Experiment gives GaP (donor, for Si) a defect level below the conduction band of 0.085 eV.
Experiment gives Ge (neutral Se level, double donor, for Se) a defect level below the conduction band of 0.27 eV.